Values from experiment

SiC (ceramic, β, boron-doped sintered, secant modulus, not corrected for porosity, 1523 K) | experimental | Young's modulus 394 GPa
SiC (ceramic, sintered and post-HIPed, 98-99% SiC, zero porosity, guideline value) | experimental | Young's modulus 430 GPa